Values from experiment

- Ni (at 500 nm): refractive index (measured) 1.54
- Na2S(H2O)9 (at 589 nm, in the basal plane): refractive index (measured) 1.534
- Ca4Al6O12F2 (at 589 nm, hexagonal, in the basal plane): refractive index (measured) 1.628
- MgSO4(H2O)5 (at 589 nm, pentahydrite, middle principal value): refractive index (measured) 1.492
- (NH4)2SO4 (Pnma, at 589 nm, mascagnite, greatest principal value): refractive index (measured) 1.533
- CaCO3 (Pnma, at 589.3 nm, aragonite, greatest principal value, 293 K): refractive index (measured) 1.6862
- InN (P63mc, at 258.3 nm, wurtzite): refractive index (measured) 2.78
- KH2PO4 (at 404.7 nm, tetragonal, along c, 298 K): refractive index (measured) 1.4795
- (H3O)4Ca2(UO2)2(PO4)4(H2O)5 (at 589 nm, pseudo-autunite): refractive index (measured) 1.568
- Nd2(SO4)3(H2O)8 (at 589 nm, greatest principal value): refractive index (measured) 1.5621
- KAl2(PO4)2OH(H2O)4 (at 589 nm, minyulite, greatest principal value): refractive index (measured) 1.538
- SiO2 (amorphous, at 365.5 nm, fused silica): refractive index (measured) 1.474
- ZrSiO4 (I41/amd, at 589 nm, zircon (high), least principal value): refractive index (measured) 1.925
- MgO (at 1529.52 nm, 296.45 K): refractive index (measured) 1.715
- Al2O3 (pigment or filler): refractive index (measured) 1.76
- InSb (at wavelength near the band-gap wavelength, 298 K): refractive index (measured) 4.2